As measured, Sc (sublimation enthalpy at 298 K, 298 K) is found to have a cohesive energy of 377.8 kJ/mol.
K (enthalpy of sublimation to atoms) was studied experimentally, and its cohesive energy equals 90 kJ/mol.